Measured properties

InAsTe (cubic) | lab-measured | unit cell a = 6.13 Å
RbI (fcc, 298 K) | lab-measured | unit cell a = 7.342 Å